Reported measurements

formula	linear thermal expansion coefficient (measured) [10⁻⁶/K]
U (along c, 300 K)	18